According to lab measurements, Na0.5Sm0.5TiO3 (ceramic, perovskite, at microwave frequency) has a static permittivity of 100.

In the laboratory, Al2O3 (ceramic, at 1 MHz, 99% purity) shows a static permittivity of 9.3.

In the laboratory, ZnTe (clamped and unclamped equal, along a, 298 K) shows a static permittivity of 10.

According to lab measurements, Ca2B6O11(H2O)5 (colemanite, at 1 kHz, 253 K) has a static permittivity of 12.